- (ZrO2)0.8792(Y2O3)0.1208 (cubic, 473 K): elastic constant C11 (lab-measured) 397 GPa
- CaCO3 (R-3c, calcite, 300 K): elastic constant C11 (lab-measured) 148 GPa
- Cu (Fm-3m, fcc, 298 K): elastic constant C11 (lab-measured) 166 GPa
- KAl3Si3O10(OH)2 (mica, monoclinic): elastic constant C11 (lab-measured) 178 GPa
- Mn2SiO4 (400 K): elastic constant C11 (lab-measured) 255 GPa
- TlCl: elastic constant C11 (lab-measured) 40 GPa
- Cd (P63/mmc, hcp, 298 K): elastic constant C11 (lab-measured) 110 GPa
- KMg3AlSi3O10(OH)2 (phlogopite): elastic constant C11 (lab-measured) 179 GPa